Measured properties

Au (Bloch-Grüneisen fit over lower temperatures, resistivity) | experimental | Debye temperature 175 K
Hg2I2 (tetragonal, Hill average from single-crystal constants, elastic, 298 K) | experimental | Debye temperature 88.3 K
Nb0.765Sn0.235 (calorimetric, 0 K) | experimental | Debye temperature 262 K
Ge (elastic) | experimental | Debye temperature 371 K
K (Debye fit to heat capacity where Cv is about half the Dulong-Petit value, calorimetric) | experimental | Debye temperature 100 K
MgAl2O4 (Fd-3m, spinel, natural, elastic, 775 K) | experimental | Debye temperature 841 K
LaNi5 (polycrystal, calorimetric) | experimental | Debye temperature 351 K
FeSi | experimental | Debye temperature 520 K
MoC0.5 (β, computed per mole of metal atoms only, calorimetric) | experimental | Debye temperature 492 K
Cu3Au (Fm-3m, disordered fcc (A1), calorimetric) | experimental | Debye temperature 269 K
KCl (calculated from elastic data, elastic) | experimental | Debye temperature 246 K
MgAl2O4 (derived from measured elastic moduli at T, elastic, 700 K) | experimental | Debye temperature 845 K
Ag (from data between half the Debye temperature and the Debye temperature, calorimetric) | experimental | Debye temperature 220 K
Li | experimental | Debye temperature 352 K
V (effective bulk value, high-energy LEED limit, diffraction) | experimental | Debye temperature 380 K
Mg2SiO4 (β-phase, from room-temperature elastic moduli, elastic, 298 K) | experimental | Debye temperature 888 K